Values from experiment

Na3As | experimental | formation enthalpy -218 kJ/mol
CuBr2 (298.15 K) | experimental | formation enthalpy -140 kJ/mol
Tl2O | experimental | formation enthalpy -181 kJ/mol
Ta2Si (298 K) | experimental | formation enthalpy -126 kJ/mol
UO2SO4 (β, 298.15 K) | experimental | formation enthalpy -1850 kJ/mol
Ag2CrO4 (orthorhombic, 298 K) | experimental | formation enthalpy -721 kJ/mol
TiO2 (I41/amd, anatase, 298 K) | experimental | formation enthalpy -940 kJ/mol
BaCN2 | experimental | formation enthalpy -267 kJ/mol